compound & method & activation energy of diffusion [eV] \\
\hline
Pd (for D) & experiment & 0.20625 \\
NaCl (low-temperature extrinsic region, divalent impurities, for Na) & experiment & 0.77 \\